Measured properties

By experiment, one obtains for Pt(NH3)4PtCl4 (P4/mnc, Magnus green salt, tetragonal, for Pt-Cl) a bond length of 2.34 Å.
By experiment, one obtains for Ce (fcc, for Ce-Ce) a bond length of 3.66 Å.
Measurements on CaCl2 (rutile type, the four equal bonds of the octahedron, for Ca-Cl) yield a bond length of 2.74 Å.
By experiment, one obtains for Ga2O3 (corundum type, for Ga-O) a bond length of 1.95 Å.